Laboratory data

Measurements on CaTiO3 (perovskite, 298 K) yield a formation enthalpy of -1660 kJ/mol.
Measurements on ScN (Fm-3m, NaCl type, 298 K) yield a formation enthalpy of -298 kJ/mol.
By experiment, one obtains for CdI2 (298 K) a formation enthalpy of -204 kJ/mol.
By experiment, one obtains for HfN (cubic, 298 K) a formation enthalpy of -374 kJ/mol.
Measurements on CuCl2 (298 K) yield a formation enthalpy of -206 kJ/mol.
Measurements on KBO2 (hexagonal, 298 K) yield a formation enthalpy of -995 kJ/mol.
Measurements on WCl2 yield a formation enthalpy of -256 kJ/mol.
By experiment, one obtains for V5Al8 (298 K) a formation enthalpy of -293 kJ/mol.
By experiment, one obtains for Co(OH)2 (P-3m1, β (C6 type), 298 K) a formation enthalpy of -549 kJ/mol.
Measurements on CuO (298 K) yield a formation enthalpy of -157 kJ/mol.
By experiment, one obtains for GeO (298 K) a formation enthalpy of -255 kJ/mol.
By experiment, one obtains for Gd6WO12 (298 K) a formation enthalpy of -6410 kJ/mol.